Measured properties

| compound | melting point [°C], experimental |
|---|---|
| CoO (Co-deficient, Co1-xO) | 1810 |
| Pt0.909Rh0.091 | 1825 |